## Ni0.76Al0.24 (Pm-3m, L1_2, smoothed values, 800 K)
Experimental results
linear thermal expansion coefficient: 15.4 10⁻⁶/K

## Fe (725 K)
Experimental results
linear thermal expansion coefficient: 16.61 10⁻⁶/K

## Al2O3 (ceramic, cutting tool ceramic)
Experimental results
linear thermal expansion coefficient: 8 10⁻⁶/K

## Au (300 K)
Experimental results
linear thermal expansion coefficient: 15 10⁻⁶/K